Values from experiment

Al (reinforcement filament or whisker, from specific gravity) | measured | density 2.7 g/cm³